{"formula": "ZnSe (F-43m, sphalerite, for Zn-Se)", "source": "experimental", "bond length [Å]": 2.43}
{"formula": "Yb2SiO5 (C2/c, monoclinic, B2/b, average over 7-coordinate Yb1 site, for Yb-O)", "source": "experimental", "bond length [Å]": 2.33}
{"formula": "KHF2 (within hydrogen-bonded F-H-F, for F-H)", "source": "experimental", "bond length [Å]": 1.145}
{"formula": "Ba2BiInSe5 (Cmc21, for Bi-Se, 293 K)", "source": "experimental", "bond length [Å]": 2.706}
{"formula": "YBa2Cu3O6 (in-plane Cu-O bond, for Cu-O)", "source": "experimental", "bond length [Å]": 1.9}
{"formula": "PaOBr3 (C2, to Br(2), non-bridging, shortest Pa-Br, for Pa-Br)", "source": "experimental", "bond length [Å]": 2.56}
{"formula": "Lu (P63/mmc, A3 (hcp), shorter of two near-neighbour distances, for Lu-Lu, 298 K)", "source": "experimental", "bond length [Å]": 3.453}
{"formula": "RuS2 (pyrite, for Ru-S)", "source": "experimental", "bond length [Å]": 2.35}